composition & method & resistivity [μΩ cm] \\
\hline
Fe (1273 K) & experiment & 117 \\
NbN & experiment & 78 \\
ThC2 & experiment & 30 \\
Fe0.512Ni0.488 (composition converted from nominal wt% Ni) & experiment & 45 \\
Pu (γ, 573 K) & experiment & 110 \\
VB2 (293 K) & experiment & 22.7 \\
Ga (along b) & experiment & 8 \\
Cu0.9025Zn0.0975 (0% cold work, from relative conductivity) & experiment & 3.8 \\
Pt (conductivity, wire, 373 K) & experiment & 14.9 \\
As (298 K) & experiment & 26.3 \\
Lu (295 K) & experiment & 53.2 \\
W (273 K) & experiment & 4.44 \\